Laboratory data

- Zn (at 1500 nm, polished, 15 deg incidence, silvered mirror reference, 298 K): reflectance (lab-measured) 88.4 %
- MoO2 (film, at 2700 nm, CVD from carbonyl, slightly rough surface): reflectance (lab-measured) 51 %
- Zn (at 265 nm, along c): reflectance (lab-measured) 77.6 %
- Ag1.18Cu0.82S (at 700 nm, mckinstryite, R1, polished section): reflectance (lab-measured) 22.9 %
- Bi3Te2S (P-3m1, at 420 nm, sulphotsumoite, R1, lower of two polarised values): reflectance (lab-measured) 51.8 %
- Zn (at 589 nm, in the basal plane): reflectance (lab-measured) 80.5 %
- ZrO2 (at 589 nm, baddeleyite, maximum of anisotropic reflectance): reflectance (lab-measured) 13.8 %
- FeS (at 589 nm, mackinawite, maximum of bireflectance, natural mineral): reflectance (lab-measured) 46 %
- Ag (film, at 600 nm, freshly evaporated mirror coating, 293 K): reflectance (lab-measured) 97.5 %
- Cu3VS4 (P-43m, at 640 nm, sulvanite): reflectance (lab-measured) 34.6 %
- Cu (film, at 650 nm, freshly evaporated): reflectance (lab-measured) 96.6 %
- Fe2O3 (at 600 nm, hematite, minimum): reflectance (lab-measured) 25 %
- CuGaS2 (I-42d, at 540 nm, gallite, chalcopyrite type): reflectance (lab-measured) 19.2 %
- Ag (at 406 nm): reflectance (lab-measured) 81.9 %
- Sb2S3 (stibnite, white light (3050 K source), relative to pyrite 54.5%, mean over orientations, 298 K): reflectance (lab-measured) 35.1 %
- ZnS (F-43m, at 700 nm, sphalerite): reflectance (lab-measured) 16 %
- Fe2O3 (R-3c, at 589 nm, hematite, along c): reflectance (lab-measured) 24.9 %
- Ag (at 1000 nm, approximate): reflectance (lab-measured) 95 %
- Ge (at 206.6 nm, derived from measured optical constants, 298 K): reflectance (lab-measured) 65.3 %
- Ir3Fe (Pm-3m, at 546 nm, chengdeite): reflectance (lab-measured) 69.3 %
- FeS (P4/nmm, at 640 nm, mackinawite, R2, higher polarised value, natural mineral, minor Ni): reflectance (lab-measured) 48.2 %
- CdTe (at 551 nm): reflectance (lab-measured) 26 %
- CuPtBiS3 (P212121, at 470 nm, lisiguangite, R1, in air; natural, about 14% Pd on Pt site): reflectance (lab-measured) 39.2 %
- GaAs (at 826.6 nm): reflectance (lab-measured) 32.7 %